Laboratory data

Measurements on Al (Fm-3m, fcc, for Al) yield an activation energy of diffusion of 1.28 eV.
By experiment, one obtains for CdTe (p-type, below 480 C, near minimum total pressure, for O) an activation energy of diffusion of 0.14 eV.
By experiment, one obtains for KBr (for H2, 453 to 673 K) an activation energy of diffusion of 0.81 eV.
By experiment, one obtains for GaAs (low concentration, SiO2 cap, for Si) an activation energy of diffusion of 6.85 eV.
By experiment, one obtains for Si (for Ga, 1423 to 1623 K) an activation energy of diffusion of 3.5 eV.
Measurements on Ta (bcc, dilute solution, for C) yield an activation energy of diffusion of 1.6695 eV.
By experiment, one obtains for Fe (fcc, for Mn) an activation energy of diffusion of 2.9271 eV.
Measurements on GaAs (fast component, fitted to bulk portion of profile, for Ag, 873 to 1273 K) yield an activation energy of diffusion of 0.33 eV.
Measurements on NaCl (for Cs, 869 to 971 K) yield an activation energy of diffusion of 2 eV.
Measurements on Nb (bcc, for C) yield an activation energy of diffusion of 1.4 eV.
Measurements on GaAs (for Zn) yield an activation energy of diffusion of 2.49 eV.
Measurements on SiO2 (amorphous, silica glass, for Ne, 903 to 1257 K) yield an activation energy of diffusion of 0.4141 eV.
By experiment, one obtains for Si (for B, 1223 to 1548 K) an activation energy of diffusion of 3.69 eV.
Measurements on Si (effective, inferred from H interaction with O, for H, 498 to 623 K) yield an activation energy of diffusion of 1.2 eV.
Measurements on Ag (for Au, 991 to 1198 K) yield an activation energy of diffusion of 2.09 eV.